Experimental results

MgY2S4 (MnY2S4 type) | measured | density 3.63 g/cm³
Fe80B20 (amorphous, metallic glass) | measured | density 7.4 g/cm³
Ba4.5Ca4.5Al9Si12O42(SO4)2(OH)5 (P6/mmm, wenkite) | measured | density 3.19 g/cm³
Si (Fd-3m) | measured | density 2.331 g/cm³